Values from experiment

HgS (P3121, cinnabar) by measurement -> unit cell a = 4.142 Å, c = 9.49 Å
CaMn(CO3)2 (kutnahorite) by measurement -> unit cell a = 4.88 Å, c = 16.36 Å
La3Ga5.5Nb0.5O14 (P321, langasite type, sample 2, slightly La- and O-deficient) by measurement -> unit cell a = 8.229 Å, c = 5.127 Å
AuGa (B31) by measurement -> unit cell a = 6.262 Å, c = 6.397 Å
TiAs2 (TiAs2 type) by measurement -> unit cell a = 13.27 Å
Nd3I(SiS4)2 by measurement -> unit cell a = 15.837 Å, b = 7.775 Å, c = 10.79 Å
Lu3Al5O12 (Ia-3d, garnet) by measurement -> unit cell a = 11.916 Å
CaAl2Si4O12(H2O)6 (chabasite) by measurement -> unit cell c = 15.06 Å